Values from experiment

[measured] Co (P63/mmc, α, hcp, 293 K): unit cell = a = 2.505 Å, c = 4.06 Å
[measured] La0.95Zn0.05FeO3 (powder, orthorhombic perovskite): unit cell = a = 5.568 Å, b = 7.849 Å, c = 5.548 Å
[measured] Mo2O4(OH)2 (monoclinic, c-unique setting, gamma = 96.9 deg): unit cell = a = 3.885 Å, b = 14.63 Å, c = 3.795 Å
[measured] MoO3 (film, orthorhombic, CVD film annealed at 400 C in air): unit cell = a = 3.932 Å, b = 13.927 Å, c = 3.705 Å
[measured] TaFeTe4 (α, 95 K): unit cell = a = 12.413 Å, b = 3.63 Å, c = 13.923 Å
[measured] KOH (cubic): unit cell = a = 5.792 Å
[measured] TbRh1.1Sn3.6 (phase III, face-centred cubic): unit cell = a = 13.774 Å
[measured] TaGe2 (P6222, C40): unit cell = a = 4.96 Å, c = 6.75 Å
[measured] CeBiS3 (cubic): unit cell = a = 8.73 Å
[measured] Pd (Fm-3m, fcc): unit cell = a = 3.87 Å
[measured] C34.8LuCl3 (stage 4 graphite intercalation compound, c-axis identity period (layer repeat)): unit cell = c = 19.48 Å
[measured] Cu(UO2)2(AsO4)2(H2O)8 (P42/nmc, metazeunerite): unit cell = a = 7.105 Å, c = 17.704 Å
[measured] Ba6In2Ge2Te15 (monoclinic): unit cell = a = 9.62 Å, b = 13.422 Å, c = 27.584 Å
[measured] Lu2Fe17: unit cell = a = 8.39 Å, c = 8.24 Å
[measured] AuSb2 (cubic): unit cell = a = 6.64 Å
[measured] SnI4(S8)2 (orthorhombic): unit cell = c = 11.397 Å
[measured] PbSnS2 (teallite, GeS type, 298 K): unit cell = a = 4.266 Å, b = 11.419 Å, c = 4.09 Å
[measured] GdAlO3 (P63/mmc, (1,0)-type): unit cell = a = 3.73 Å, c = 10.51 Å
[measured] GeSe0.6Te0.4 (hexagonal, 296 K): unit cell = a = 3.848 Å, c = 15.69 Å
[measured] Fe7Si8O22(OH)2 (grunerite): unit cell = a = 9.59 Å, b = 18.43 Å, c = 5.34 Å
[measured] Be5Fe (Fd-3m, C15, stable only above about 1000 C): unit cell = a = 5.875 Å
[measured] ZnO: unit cell = a = 3.25 Å, c = 5.207 Å
[measured] TbMn1.6Fe0.4 (Fd-3m, polycrystal, C15 Laves, MgCu2 type): unit cell = a = 7.564 Å
[measured] Ca5(PO4)3(OH) (hydroxylapatite, synthetic): unit cell = a = 9.421 Å
[measured] SrFeO3 (Pm-3m, cubic perovskite): unit cell = a = 3.869 Å
[measured] YbGaCuO4 (R-3m, (1,1)-type): unit cell = a = 3.459 Å
[measured] SmN (Fm-3m, NaCl type): unit cell = a = 5.048 Å
[measured] Na5H3(SeO4)4(H2O)2 (triclinic cell): unit cell = a = 9.957 Å, b = 7.254 Å, c = 5.954 Å
[measured] K3Na2InO4 (P21/n setting): unit cell = a = 10.126 Å, b = 9.699 Å, c = 7.254 Å
[measured] PtTe (P63/mmc, NiAs type): unit cell = a = 4.138 Å, c = 5.461 Å
[measured] BeThN2 (hexagonal): unit cell = a = 10.501 Å, c = 3.955 Å
[measured] KHSeO4: unit cell = a = 8.69 Å, b = 10.053 Å, c = 19.47 Å